Reported measurements

Measurements on La(NO3)3(H2O)6 (α) yield a melting point of 65.4 °C.
By experiment, one obtains for Pm a melting point of 1032 °C.
By experiment, one obtains for As (at 36 atm) a melting point of 814 °C.
Measurements on K3MoCl6 (congruent) yield a melting point of 873 °C.
Measurements on AgSnTe2 (cubic, incongruent) yield a melting point of 600 °C.
Measurements on CaMgSi2O6 (diopside) yield a melting point of 1390 °C.
Measurements on HfCl4 (under its own vapour pressure) yield a melting point of 432 °C.
Measurements on CaF2 yield a melting point of 1386 °C.